Experimental results

composition, source, thermal conductivity [W/(m K)]
"Zr1.04N (ceramic, 11% porosity, 500 K)", measured, 12
Fe (373 K), measured, 72.09